Researchers measured CsBr and found that its zone-centre TO phonon is 74 cm⁻¹.

Researchers measured CsI and found that its zone-centre TO phonon is 61.3 cm⁻¹.

When GaSb (film, epitaxial film on GaAs, 80 K) is measured, the zone-centre TO phonon is 228 cm⁻¹.

When CdS (P63mc, wurtzite, E1, in the basal plane, 25 K) is measured, the zone-centre TO phonon is 242 cm⁻¹.

Researchers measured GaAs (table mostly at 300 K) and found that its zone-centre TO phonon is 271 cm⁻¹.

When CdTe (polished on pitch, 80 K) is measured, the zone-centre TO phonon is 143.5 cm⁻¹.

When CaF2 (Fm-3m, fluorite) is measured, the zone-centre TO phonon is 258 cm⁻¹.

Researchers measured ZnSe (F-43m, zincblende, 300 K) and found that its zone-centre TO phonon is 210 cm⁻¹.

When AlN (P63mc, wurtzite, E1, zero-pressure value of linear fit) is measured, the zone-centre TO phonon is 669.3 cm⁻¹.

When KI is measured, the zone-centre TO phonon is 101 cm⁻¹.

When InP is measured, the zone-centre TO phonon is 302.94 cm⁻¹.

When RbI (Fm-3m, film, NaCl structure, 200 K) is measured, the zone-centre TO phonon is 77 cm⁻¹.

Researchers measured CdSe (hexagonal, A1, along c, 300 K) and found that its zone-centre TO phonon is 166 cm⁻¹.

When C (Fd-3m, diamond, 12C isotope) is measured, the zone-centre TO phonon is 1332 cm⁻¹.

Researchers measured CsBr and found that its zone-centre TO phonon is 73 cm⁻¹.

Researchers measured SiC (F-43m, film, 3C, strained epilayer on Si, about 1.66 GPa residual stress) and found that its zone-centre TO phonon is 789.6 cm⁻¹.

Researchers measured GaSb (F-43m, zincblende, 298 K) and found that its zone-centre TO phonon is 225 cm⁻¹.

When HgSe is measured, the zone-centre TO phonon is 130 cm⁻¹.

When Si (Fd-3m, diamond) is measured, the zone-centre TO phonon is 519.2 cm⁻¹.

Researchers measured CdTe (F-43m, zincblende, 1.2 K) and found that its zone-centre TO phonon is 145 cm⁻¹.

Researchers measured Si (TO and LO degenerate at zone centre) and found that its zone-centre TO phonon is 518 cm⁻¹.

When GaN (P63mc, wurtzite, A1, along c, 298 K) is measured, the zone-centre TO phonon is 533 cm⁻¹.

Researchers measured GaAs (77 K) and found that its zone-centre TO phonon is 270 cm⁻¹.

When SiC (F-43m, film, 3C) is measured, the zone-centre TO phonon is 796.5 cm⁻¹.